Values from experiment

Researchers measured Na2CaPO4F (nacaphite) and found that its unit cell is a = 10.644 Å, b = 24.423 Å, c = 7.098 Å.
When YbRe2 (P63/mmc, MgZn2 type (C14)) is measured, the unit cell is a = 5.34 Å, c = 8.685 Å.
When Tl2LiBi(NO2)6 (J2_1 or related) is measured, the unit cell is a = 10.66 Å.
Researchers measured Fe (Im-3m, α (bcc), 99.46% iron, 1003 K) and found that its unit cell is a = 2.9 Å.
When ZnAl2O4 (Fd-3m, spinel) is measured, the unit cell is a = 8.087 Å.
Researchers measured (H3O)(UO2)(SeO4)(HSeO3) (P21/n setting) and found that its unit cell is a = 8.668 Å, b = 10.655 Å, c = 9.846 Å.
When Rb2KC60 (fcc) is measured, the unit cell is a = 14.323 Å.
Researchers measured UO3 (β, monoclinic) and found that its unit cell is a = 10.34 Å, b = 14.33 Å, c = 3.91 Å.
Researchers measured Tl2VF5(H2O) (J1_1 (K2PtCl6 type)) and found that its unit cell is a = 8.47 Å.
Researchers measured Sc15C19 (pseudocubic tetragonal) and found that its unit cell is a = 7.5 Å, c = 15 Å.
Researchers measured CaCO3(H2O) (monohydrocalcite) and found that its unit cell is a = 10.553 Å, c = 7.54 Å.
When La0.4Pr0.6Co5 (degassed, hydrogen removed) is measured, the unit cell is a = 5.042 Å, c = 3.952 Å.
Researchers measured Ba(Gd0.5Pa0.5)O3 ((NH4)3FeF6 type ordered perovskite) and found that its unit cell is a = 8.774 Å.
Researchers measured PbGa2S4 (orthorhombic) and found that its unit cell is a = 12.381 Å, b = 11.718 Å, c = 17.9 Å.
Researchers measured SnTa3 (Pm-3n, A15, high state of order) and found that its unit cell is a = 5.28 Å.
When ZrCr2 (Fd-3m, C15, baked) is measured, the unit cell is a = 7.19 Å.
Researchers measured Bi2S3 (bismuthinite) and found that its unit cell is a = 11.146 Å, b = 11.298 Å, c = 3.98 Å.
When Cu2ZnSiS4 (orthorhombic wurtz-stannite) is measured, the unit cell is a = 7.44 Å, b = 6.39 Å, c = 6.13 Å.
When BaAl2O4 (hexagonal) is measured, the unit cell is c = 8.802 Å.
When SnCl(GaCl4) (powder) is measured, the unit cell is a = 9.512 Å, b = 16.278 Å, c = 5.796 Å.
When Mn3Ga (I4/mmm, film, D0_22, on Pt (001), grown at 350 C) is measured, the unit cell is a = 3.91 Å, c = 7.06 Å.
Researchers measured PbTeO3 (orthorhombic (plumbotellurite)) and found that its unit cell is a = 8.423 Å, b = 13.739 Å, c = 9.199 Å.
When NiPS3 (monoclinic) is measured, the unit cell is a = 5.83 Å, b = 10.1 Å, c = 6.63 Å.
When La5Ge3 (P63/mcm, hexagonal) is measured, the unit cell is a = 8.96 Å, c = 6.8 Å.